When Cd(N3)2 is measured, the unit cell is a = 7.82 Å, b = 6.46 Å. When La0.9FePO (P4/nmm, ZrCuSiAs structure) is measured, the unit cell is a = 3.961 Å, c = 8.506 Å.